As measured, Ce0.83Ca0.17O1.83 (Fm-3m, ceramic, fluorite, for O) is found to have an activation energy of ionic conduction of 0.81 eV. As measured, Zr(PO4)(H2PO4)(H2O)2 (γ, proton conduction, hydrated, for H) is found to have an activation energy of ionic conduction of 0.24 eV. Na0.2Cu1.8S (approximate, superionic phase, near 400 °C) was studied experimentally, and its activation energy of ionic conduction equals 0.21 eV. As measured, Tl4Cl6 (intrinsic, above 450 K, from log(sigma T) vs 1/T, for Tl) is found to have an activation energy of ionic conduction of 0.69 eV. As measured, NaAl11O17 (P63/mmc, β-alumina, for Na) is found to have an activation energy of ionic conduction of 0.16 eV. As measured, Li6La3NbZrO12 (ceramic, cubic garnet, total (bulk + grain boundary) conductivity, from sigma*T Arrhenius plot, approximate value common to the series, porous ceramic, for Li, 293 to 373 K) is found to have an activation energy of ionic conduction of 0.43 eV. Rb0.50Bi0.50F2 (for F) was studied experimentally, and its activation energy of ionic conduction equals 0.37 eV. NaAl11O17 (β-alumina, for Na) was studied experimentally, and its activation energy of ionic conduction equals 0.15 eV. As measured, Ce0.887Y0.113O1.9453 (Fm-3m, ceramic, fluorite, for O, 773 to 973 K) is found to have an activation energy of ionic conduction of 0.87 eV. Cu2S (β, fit to sigma*T, copper vacancy density 3e18 to 8.4e19 cm-3, for Cu, 423 to 673 K) was studied experimentally, and its activation energy of ionic conduction equals 0.24 eV. Li10SiP2S11.3O0.7 (for Li) was studied experimentally, and its activation energy of ionic conduction equals 0.32 eV. As measured, MgO (doped with 4.5% SiO2 and 0.4% Al2O3, total conductivity, predominantly ionic, 1473 to 1973 K) is found to have an activation energy of ionic conduction of 3.3 eV.